Laboratory data

Experiment gives Bi2Te3 (film, PLD film grown at 220 °C) a unit cell of c = 30.48 Å.
Experiments find that Ir2Ga9 (Rh2Ga9 type) has a unit cell of a = 6.418 Å, b = 6.392 Å, c = 8.776 Å.
Experiment gives Mg7(SiO4)3F2 (humite, Pbnm setting) a unit cell of a = 4.735 Å, b = 10.243 Å, c = 20.72 Å.
Experiment gives Li3Fe2(PO4)3 (rhombohedral, hexagonal axes) a unit cell of a = 8.31 Å.